{"formula": "Fe (Fm-3m, γ (fcc), for C)", "source": "measured", "activation energy of diffusion [kJ/mol]": 148}
{"formula": "Pd (mean of literature data, for H)", "source": "measured", "activation energy of diffusion [kJ/mol]": 22.4}
{"formula": "Fe0.96Si0.04 (α, chemical interdiffusion, for Si, 1073 to 1673 K)", "source": "measured", "activation energy of diffusion [kJ/mol]": 249.1}
{"formula": "Fe (Im-3m, polycrystal, δ, for Co, 1702 to 1794 K)", "source": "measured", "activation energy of diffusion [kJ/mol]": 257.1}
{"formula": "NiO (for O)", "source": "measured", "activation energy of diffusion [kJ/mol]": 539}
{"formula": "Cu (for Al)", "source": "measured", "activation energy of diffusion [kJ/mol]": 196.8}
{"formula": "Y2O3 (undoped, constant oxygen pressure, for O)", "source": "measured", "activation energy of diffusion [kJ/mol]": 191}
{"formula": "Fe2O3 (R-3c, polycrystal, hematite, 3He, natural, for He)", "source": "measured", "activation energy of diffusion [kJ/mol]": 157}
{"formula": "CuFeS2 (chalcopyrite, natural mineral, for Cu)", "source": "measured", "activation energy of diffusion [kJ/mol]": 50.6}
{"formula": "U0.27Zr0.73 (polycrystal, for U, 1173 to 1338 K)", "source": "measured", "activation energy of diffusion [kJ/mol]": 160.8}
{"formula": "Cu2O (for O)", "source": "measured", "activation energy of diffusion [kJ/mol]": 164}
{"formula": "CaNaAlSi2O7 (melilite, nominally dry, for O)", "source": "measured", "activation energy of diffusion [kJ/mol]": 140}
{"formula": "Fe (Im-3m, polycrystal, α, paramagnetic, for Co, 1044 to 1177 K)", "source": "measured", "activation energy of diffusion [kJ/mol]": 285.9}
{"formula": "Nb (for C, 1203 to 2073 K)", "source": "measured", "activation energy of diffusion [kJ/mol]": 159}
{"formula": "Ta (Im-3m, bcc, for N)", "source": "measured", "activation energy of diffusion [kJ/mol]": 158.4}
{"formula": "Ti (for Fe, 973 to 1123 K)", "source": "measured", "activation energy of diffusion [kJ/mol]": 110.5}
{"formula": "Fe (α, for Fe)", "source": "measured", "activation energy of diffusion [kJ/mol]": 240}
{"formula": "Li (bcc, first term of two-exponential fit, for Li)", "source": "measured", "activation energy of diffusion [kJ/mol]": 53}
{"formula": "Au0.984Al0.016 (polycrystal, for Al, 550 to 1150 K)", "source": "measured", "activation energy of diffusion [kJ/mol]": 135}
{"formula": "Mg2SiO4 (forsterite, for O)", "source": "measured", "activation energy of diffusion [kJ/mol]": 415}
{"formula": "Th (Fm-3m, fcc, for O)", "source": "measured", "activation energy of diffusion [kJ/mol]": 205}
{"formula": "Al2O3 (R-3c, corundum, for D, along c, 1273 to 1373 K)", "source": "measured", "activation energy of diffusion [kJ/mol]": 437.2}
{"formula": "Fe0.9703Mn0.0297 (polycrystal, for Fe, 1263 to 1573 K)", "source": "measured", "activation energy of diffusion [kJ/mol]": 255.8}
{"formula": "Ag2S (for Ag, 473 to 723 K)", "source": "measured", "activation energy of diffusion [kJ/mol]": 11.43}